[experimental] Fe (α, for O, 1173 K): diffusion coefficient = 1e-06 cm²/s
[experimental] Fe0.91O (wüstite, chemical diffusion coefficient, not self-diffusion, for Fe, 1273 K): diffusion coefficient = 5.5e-07 cm²/s
[experimental] Fe (α, dilute solid solution, for Co, 1073 K): diffusion coefficient = 1.9e-12 cm²/s
[experimental] Si (for Ta, 1373 K): diffusion coefficient = 1e-12 cm²/s
[experimental] Au (lattice diffusion, for Au, 573 K): diffusion coefficient = 9.2e-18 cm²/s
[experimental] Fe (Fm-3m, γ, dilute solid solution, for B, 1373 K): diffusion coefficient = 9e-07 cm²/s
[experimental] Mo0.06U0.94 (γ, intrinsic (partial) coefficient, for Mo, 1123 K): diffusion coefficient = 5.2e-10 cm²/s
[experimental] AgBr (average over 0-0.1 mol% Pb2+, for Pb, 623 K): diffusion coefficient = 2e-08 cm²/s
[experimental] Cr0.090Ni0.367Co0.543 (austenitic (fcc), ternary interdiffusion, diagonal coefficient, solvent as dependent component, for Ni, 1573 K): diffusion coefficient = 6.6e-10 cm²/s
[experimental] Mn3O4 (spinel, self-diffusion, in air, for Fe, 1593 K): diffusion coefficient = 3e-10 cm²/s
[experimental] Al (interdiffusion, near 0 at.% Zn, for Zn, 713 K): diffusion coefficient = 4.92e-10 cm²/s
[experimental] Si (for Cd, 1473 K): diffusion coefficient = 1e-08 cm²/s
[experimental] La0.6Ca0.4Co0.8Fe0.2O3 (perovskite, tracer, oxygen-nonstoichiometric O3-x, for O, 973 K): diffusion coefficient = 2e-08 cm²/s
[experimental] AgBr (0-0.1 mol% Pb, for Pb, 622 K): diffusion coefficient = 2e-08 cm²/s
[experimental] Ag (initial concentration 18.4 at% Au, for Au, 1189 K): diffusion coefficient = 1.5e-09 cm²/s
[experimental] Ag (for Ag, 1123 K): diffusion coefficient = 1e-09 cm²/s